formula	defect level below the conduction band (experimental) [meV]
Si (double donor, interstitial, neutral Mg0, for Mg)	107.5
Si (double donor, 0/+, for thermal donor D)	62.1
GaAs (shallow donor, Ga site, 1s ground state, for Ge)	5.88
Ge (donor, for Bi)	12.8
ZnO (donor, interstitial, for H)	37
GaN (donor, for Si)	30
Ge (for Co, 77 to 300 K)	300
Al0.05Ga0.95As (film, apparent thermal emission activation energy, Se-doped MOVPE layer, for EL2)	850